Researchers measured Ba2Cu3O4Cl2 (I4/mmm, upper ordering temperature, Cu_A sublattice) and found that its Néel temperature is 337 K.